{"formula": "KMg3(AlSi3O10)F2 (fluorphlogopite)", "source": "measured", "melting point [°C]": 1400}
{"formula": "ZrBr4 (under elevated pressure)", "source": "measured", "melting point [°C]": 450}
{"formula": "Cu6La", "source": "measured", "melting point [°C]": 913}
{"formula": "Pb7S2Cl10 (incongruent)", "source": "measured", "melting point [°C]": 550}
{"formula": "TiPd2 (incongruent)", "source": "measured", "melting point [°C]": 1400}
{"formula": "Nb3Ge2 (incongruent, peritectic)", "source": "measured", "melting point [°C]": 2040}
{"formula": "Kr (solid)", "source": "measured", "melting point [°C]": -158}
{"formula": "NbTe", "source": "measured", "melting point [°C]": 1650}
{"formula": "Cs3Dy2I9", "source": "measured", "melting point [°C]": 643}
{"formula": "SnBi4Te7 (trigonal, incongruent)", "source": "measured", "melting point [°C]": 615}
{"formula": "Al", "source": "measured", "melting point [°C]": 654}
{"formula": "VC (cubic)", "source": "measured", "melting point [°C]": 2700}